Measured properties

composition & method & elastic constant C22 [GPa] \\
\hline
KNbO3 (orthorhombic) & experiment & 270 \\